Fe0.006Zn0.994 (film, saturation value, in 7 T applied field, Kondo system, for Fe, 4.3 K) | experimental | hyperfine field 4.5 T
Yb2Cu2O5 (powder, average of two Yb sites, for Yb, 13 K) | experimental | hyperfine field 50 T